[measured] Rb2TbO3 (for Tb): effective paramagnetic moment = 7.9 μB
[measured] Tb0.6Gd0.4Al2 (average over both rare earths): effective paramagnetic moment = 9.1 μB
[measured] Mn(NO3)3 (from susceptibility at a single temperature, for Mn, 273 K): effective paramagnetic moment = 4.4 μB
[measured] K2ReI6 (effective moment at room temperature, not from Curie-Weiss fit, for Re, 298 K): effective paramagnetic moment = 3.4 μB
[measured] La13Cu9V4O38.5 (P63/m, fit above 280 K, for Cu): effective paramagnetic moment = 1.8 μB
[measured] Cr(NH3)6Cl2 (for Cr, 295 K): effective paramagnetic moment = 4.8 μB
[measured] KO3 (per O3- radical anion, 250 K): effective paramagnetic moment = 1.7 μB
[measured] Cs2CoCl4 (average of principal values, for Co, 83.8 K): effective paramagnetic moment = 4.4 μB
[measured] CoSO4(H2O)7 (for Co): effective paramagnetic moment = 4.8 μB
[measured] Cs4O6 (powder, per hyperoxide anion O2-, not per O atom; fit above 200 K at 5 T; sample contains about 7% CsO2, for O, 200 to 300 K): effective paramagnetic moment = 2 μB
[measured] Gd2O3 (for Gd, 298 K): effective paramagnetic moment = 7.9 μB
[measured] UPSe (P4/nmm, PbFCl type, for U): effective paramagnetic moment = 3.3 μB